formula	reflectance (lab-measured) [%]
S (yellow light)	11.6
Be (polycrystal, at 1500 nm, hot moulded, bright polish, 0.19 um rms roughness, in vacuum, 298 K)	74.7